{"formula": "KCl (Fm-3m, NaCl type)", "source": "experimental", "electronic permittivity": 2.1}
{"formula": "AgGaSe2 (I-42d, in the basal plane, 300 K)", "source": "experimental", "electronic permittivity": 6.2}
{"formula": "KI (Fm-3m, NaCl structure, 290 K)", "source": "experimental", "electronic permittivity": 2.6}
{"formula": "AgInTe2 (along [111], 300 K)", "source": "experimental", "electronic permittivity": 6.4}
{"formula": "AgInTe2 (along c)", "source": "experimental", "electronic permittivity": 6.4}
{"formula": "SnO2 (along c)", "source": "experimental", "electronic permittivity": 4.2}
{"formula": "KCl (Fm-3m, rock-salt, square of optical refractive index)", "source": "experimental", "electronic permittivity": 2.1}
{"formula": "PbSe (Fm-3m, rocksalt, 300 K)", "source": "experimental", "electronic permittivity": 23}
{"formula": "KCl (low temperature)", "source": "experimental", "electronic permittivity": 2.2}
{"formula": "CsI", "source": "experimental", "electronic permittivity": 3}
{"formula": "AgInTe2 (along perpendicular to [111], 300 K)", "source": "experimental", "electronic permittivity": 6.5}
{"formula": "Mg2Si", "source": "experimental", "electronic permittivity": 13}
{"formula": "AgGaS2 (I-42d, in the basal plane, 300 K)", "source": "experimental", "electronic permittivity": 5.9}
{"formula": "H2O (ice, optical value)", "source": "experimental", "electronic permittivity": 1.7}
{"formula": "C60 (film, fullerite, optical n squared extrapolated to zero frequency, 300 K)", "source": "experimental", "electronic permittivity": 3.6}
{"formula": "Bi2Se3 (in the basal plane, 15 K)", "source": "experimental", "electronic permittivity": 29}